{"formula": "GaSb (effective mass from carrier reflectivity, p-type)", "source": "experimental", "hole mass [m_e]": 0.23}
{"formula": "CdTe (F-43m, zincblende, density-of-states, light holes)", "source": "experimental", "hole mass [m_e]": 0.145}
{"formula": "GaSb (F-43m, light holes)", "source": "experimental", "hole mass [m_e]": 0.04}
{"formula": "InP (heavy holes)", "source": "experimental", "hole mass [m_e]": 0.58}
{"formula": "GaAs (split-off)", "source": "experimental", "hole mass [m_e]": 0.15}
{"formula": "Si (zone centre, derived from measured valence band parameters, heavy holes)", "source": "experimental", "hole mass [m_e]": 0.52}
{"formula": "GaSb (heavy holes)", "source": "experimental", "hole mass [m_e]": 0.27}
{"formula": "CdS (in the basal plane)", "source": "experimental", "hole mass [m_e]": 0.7}
{"formula": "GaAs (F-43m, zincblende, 298 K)", "source": "experimental", "hole mass [m_e]": 0.48}
{"formula": "GaP (F-43m, heavy holes)", "source": "experimental", "hole mass [m_e]": 0.56}
{"formula": "InSb (F-43m, zinc blende, heavy holes, 300 K)", "source": "experimental", "hole mass [m_e]": 0.44}
{"formula": "InAs (at some distance from the band edge)", "source": "experimental", "hole mass [m_e]": 0.4}
{"formula": "PbTe (band curvature mass, longitudinal)", "source": "experimental", "hole mass [m_e]": 0.27}
{"formula": "PbTe (longitudinal, 298 K)", "source": "experimental", "hole mass [m_e]": 0.27}
{"formula": "GaAs (p-type, cyclotron mass, B along [111], light holes, 77 K)", "source": "experimental", "hole mass [m_e]": 0.09}
{"formula": "HgTe (F-43m, zincblende)", "source": "experimental", "hole mass [m_e]": 0.42}
{"formula": "GaSb (F-43m, zinc-blende, light holes)", "source": "experimental", "hole mass [m_e]": 0.045}
{"formula": "ZnS (P63mc, wurtzite, A valence band, in the basal plane)", "source": "experimental", "hole mass [m_e]": 0.48}
{"formula": "Ge (Fd-3m, diamond, split-off, 30 K)", "source": "experimental", "hole mass [m_e]": 0.095}
{"formula": "Si (heavy holes)", "source": "experimental", "hole mass [m_e]": 0.523}
{"formula": "Ge (Fd-3m, diamond, near k = 0 along [111], heavy holes)", "source": "experimental", "hole mass [m_e]": 0.35}
{"formula": "CdS (P63mc, wurtzite, heavy hole, along c)", "source": "experimental", "hole mass [m_e]": 5}
{"formula": "PbS (fcc, longitudinal)", "source": "experimental", "hole mass [m_e]": 0.105}
{"formula": "GaN (P63mc, wurtzite, single overall value)", "source": "experimental", "hole mass [m_e]": 0.85}
{"formula": "Ge (heavy holes, 4 K)", "source": "experimental", "hole mass [m_e]": 0.28}
{"formula": "InP (mean effective mass)", "source": "experimental", "hole mass [m_e]": 0.64}
{"formula": "GaAs (density-of-states (averaged over bands))", "source": "experimental", "hole mass [m_e]": 0.48}
{"formula": "ZnTe (F-43m, zincblende, 300 K)", "source": "experimental", "hole mass [m_e]": 0.6}
{"formula": "ZnSe (zincblende)", "source": "experimental", "hole mass [m_e]": 0.75}
{"formula": "HgTe (4 to 100 K)", "source": "experimental", "hole mass [m_e]": 0.3}
{"formula": "GaAs", "source": "experimental", "hole mass [m_e]": 0.53}